Co₂Sc is a metallic conductor, and has no gap. Ge₃₈Sb₈I₈ is a semiconductor with a gap of approximately 1.16 eV.